Hf (P63/mmc, hcp, 293 K) by measurement -> thermal conductivity 0.21 W/(cm K)
AlSb (approximate) by measurement -> thermal conductivity 0.5 W/(cm K)
Y3Al5O12 (Ia-3d, garnet, doped with 1.4e20 cm-3 Nd3+, 300 K) by measurement -> thermal conductivity 0.13 W/(cm K)
GaAs (zincblende, 300 K) by measurement -> thermal conductivity 0.46 W/(cm K)
Hf (hcp, 673 K) by measurement -> thermal conductivity 0.207 W/(cm K)
Ni (293 K) by measurement -> thermal conductivity 0.915 W/(cm K)
B4C (ceramic, hot-pressed, density 2.5 g/cm3, 1073.2 K) by measurement -> thermal conductivity 0.145 W/(cm K)
Ga0.675In0.325Sb (polycrystal, 300 K) by measurement -> thermal conductivity 0.07 W/(cm K)
Ga0.35In0.65As (polycrystal, 300 K) by measurement -> thermal conductivity 0.065 W/(cm K)
C (amorphous, 373.2 K) by measurement -> thermal conductivity 0.0182 W/(cm K)
In (250 K) by measurement -> thermal conductivity 0.88 W/(cm K)
Mo (at least 99.9% pure, 10 K) by measurement -> thermal conductivity 1.45 W/(cm K)
Cu0.706Zn0.294 (polycrystal, nominal 70Cu-30Zn brass, taken as weight percent, approximate, 298 K) by measurement -> thermal conductivity 1.26 W/(cm K)
C (Fd-3m, diamond, type IIa, 150 K) by measurement -> thermal conductivity 60.5 W/(cm K)
GaN (film, 3e+18 carriers per cm³, n-type, HVPE film on sapphire, 300 K) by measurement -> thermal conductivity 1.1 W/(cm K)
TiB2 by measurement -> thermal conductivity 0.66 W/(cm K)
Pt (99.9% pure, 293 K) by measurement -> thermal conductivity 0.69 W/(cm K)
Cu (electrical copper) by measurement -> thermal conductivity 3.85 W/(cm K)
Ca0.034Ba0.966TiO3 (sample density 5.8 g/cm3, 333.2 K) by measurement -> thermal conductivity 0.037 W/(cm K)
Au (highly purified specimen, 300 K) by measurement -> thermal conductivity 3.17 W/(cm K)
Fe (700 K) by measurement -> thermal conductivity 0.487 W/(cm K)
Au (purity at least 99.9%, 5 K) by measurement -> thermal conductivity 20.7 W/(cm K)
MgO (573 K) by measurement -> thermal conductivity 0.27 W/(cm K)
Cd (P63/mmc, hcp, along c) by measurement -> thermal conductivity 0.83 W/(cm K)